| formula | static permittivity, experimental |
|---|---|
| BeO (ceramic, 99.5% BeO) | 6.6 |
| Ca3ZrSi2O9 (ceramic, microwave frequency) | 10.6 |
| Al2O3 (ceramic, at 1 MHz, 99.5% purity) | 9.8 |
| PbTe (bulk crystal, 300 K) | 412 |